Experimental results

- Cu0.934Ge0.066 (α(Cu) solid solution): heat of fusion (measured) 9.9 kJ/mol
- Hg (solid): heat of fusion (measured) 2.3 kJ/mol
- WOF4: heat of fusion (measured) 6 kJ/mol
- CsBr: heat of fusion (measured) 24 kJ/mol
- Ba: heat of fusion (measured) 7.1 kJ/mol
- Cu: heat of fusion (measured) 13 kJ/mol
- LiBO2: heat of fusion (measured) 31 kJ/mol
- Ba (β): heat of fusion (measured) 7.7 kJ/mol
- KSCN: heat of fusion (measured) 10 kJ/mol
- Cs: heat of fusion (measured) 2.1 kJ/mol
- Na4P2O7: heat of fusion (measured) 58 kJ/mol
- GeO2: heat of fusion (measured) 17 kJ/mol
- TaF5 (monoclinic): heat of fusion (measured) 13 kJ/mol
- CaAl2: heat of fusion (measured) 63 kJ/mol
- KCl (Fm-3m, B1): heat of fusion (measured) 26 kJ/mol
- Ca2P2O7: heat of fusion (measured) 101 kJ/mol